composition, source, formation enthalpy [kJ/mol]
POBr3 (298.15 K), experimental, -458.6
"IBr (Cmc21, 298 K)", experimental, -10.5
TaSi2, experimental, -109
Pb3(AsO4)2 (298.15 K), experimental, -1780.2
"NaOH (α, 298 K)", experimental, -428
SbF3 (298 K), experimental, -916
"Mn2SiO4 (orthorhombic, 298 K)", experimental, -1730
BeO (298 K), experimental, -599.13
"TaC (cubic, 298 K)", experimental, -142.7
BaCl2(H2O) (298.15 K), experimental, -1164
Al9Co2, experimental, -330
CoCl2(H2O)6 (monoclinic), experimental, -2113
Ag2SeO4 (298.15 K), experimental, -396
"UO2 (uraninite, cubic, 298 K)", experimental, -1084
"Mg3Al2Si3O12 (pyrope, 298 K)", experimental, -6298
RbN3 (298 K), experimental, -0.42
K2HPO4 (298 K), experimental, -1779.9
Zr5Si3 (hexagonal), experimental, -576.1
Co3N (298 K), experimental, 8.4
CeS (298 K), experimental, -468
HgS, experimental, -57.7
CaSO4 (beta soluble), experimental, -1420.8
UN (298 K), experimental, -294.6
NaFeO2 (298.15 K), experimental, -706.1
TiO2 (TiO2 type), experimental, -945
"CsCl (alpha, 298.15 K)", experimental, -442.83
"HgO (red form, 298 K)", experimental, -90.71
"SiC (α, hexagonal, 298 K)", experimental, -63
ThOF2 (298 K), experimental, -1669
"CdCl2 (R-3m, C19, 298 K)", experimental, -389
SeO2 (298 K), experimental, -225.35
FeCl2(H2O)2 (298 K), experimental, -955